Values from experiment

Experiment gives Cu9TlS5 (298 K) a standard entropy of 529 J/(mol K).